compound, source, density [g/cm³]
CaSeO4(H2O)2 (288 to 298 K), measured, 2.76
"Li2SiO3 (Cmc21, orthorhombic)", measured, 2.478
"PbS (Fm-3m, cubic)", measured, 7.5
"Ca1.5Pr0.5MnO4 (tetragonal, calculated from lattice constants)", measured, 4.83